Experimental results

| formula | Frenkel pair formation energy [eV], measured |
|---|---|
| Na2S (for Na, 623 to 1073 K) | 1.8 |